Reported measurements

[lab-measured] Ge (substitutional double donor, neutral state D0 (0/+), for Se): defect level below the conduction band = 268 meV
[lab-measured] Si (neutral donor, ground-state binding energy, for Se pair): defect level below the conduction band = 206.4 meV